- SbSI (mechanically clamped (constant strain), along c): static permittivity (experimental) 500
- Ba4Nd8.33DyTi18O54 (pseudo-tungsten-bronze, at microwave frequency): static permittivity (experimental) 79
- KH2PO4 (tetragonal -42m, clamped, along c): static permittivity (experimental) 21
- BaTiO3 (approximate value, 298 K): static permittivity (experimental) 1700
- La6MgTi4O18 (ceramic, microwave): static permittivity (experimental) 36
- Sr0.46Ba0.54Nb2O6 (along c): static permittivity (experimental) 380
- Al2O3 (sapphire, at 10 GHz, 298 K): static permittivity (experimental) 10
- Na0.506K0.44Li0.0594Nb0.95Sb0.05O3 (ceramic): static permittivity (experimental) 1290
- Al6Si2O13 (ceramic, mullite, sintered, >99% dense): static permittivity (experimental) 7.6
- V2O5 (along b): static permittivity (experimental) 20
- CuCl (nantokite, unclamped): static permittivity (experimental) 9.2
- K0.5Na0.5NbO3 (ceramic, spark plasma sintered, about 99% dense): static permittivity (experimental) 559
- BaTi4O9 (ceramic, at 1 MHz, 213 K): static permittivity (experimental) 33
- GaN (hexagonal, 300 K): static permittivity (experimental) 10
- Ca2Nb2O7 (at 50 MHz, approximate, along b): static permittivity (experimental) 45
- Ba0.9Sr0.1TiO3 (film, at 1 MHz, sol-gel film on platinized Si): static permittivity (experimental) 830
- Bi0.5Na0.5TiO3 (film, perovskite, at 100 kHz, sol-gel film on LaNiO3/Si, 298 K): static permittivity (experimental) 326
- Al2O3 (high purity, at 2.45 GHz, 298 K): static permittivity (experimental) 8.9
- Bi3.97Ce0.03Ti2.98(WNb)0.01O12 (ceramic, at 1 MHz, 298 K): static permittivity (experimental) 150
- SrHfO3 (ceramic, at 1 MHz, made from nanocrystalline powders): static permittivity (experimental) 31
- ZnO (film, c-axis oriented film on sapphire): static permittivity (experimental) 8.5
- NaBr (at 1 MHz, 293 K): static permittivity (experimental) 6
- SrGa2S4 (Fddd, orthorhombic): static permittivity (experimental) 14
- Bi3.1Nd0.9Ti3O12 (ceramic): static permittivity (experimental) 179
- ZrO2 (film, wet anodized film): static permittivity (experimental) 22
- ZnO (average): static permittivity (experimental) 9.8
- BaWO4 (I41/a, ceramic, scheelite, at microwave frequency): static permittivity (experimental) 8.1
- Zr0.875Sn0.25Ti0.875O4 (ceramic, microwave frequency): static permittivity (experimental) 37
- KH2PO4 (paraelectric, along c, 298 K): static permittivity (experimental) 22
- La2O3 (film, hexagonal, 7.8 nm thick, electron beam deposited on Si(100)): static permittivity (experimental) 23
- TiO2 (P42/mnm, rutile, approximate, microwave frequency): static permittivity (experimental) 100
- ZnS: static permittivity (experimental) 8.7